Al3(OH)3(PO4)2(H2O)5 (at 589 nm, wavellite, middle principal value) was studied experimentally, and its refractive index equals 1.5.

As measured, Na0.02Ca0.98Al1.98Si2.02O8 (at 589 nm, plagioclase, natural, unheated, least principal value) is found to have a refractive index of 1.6.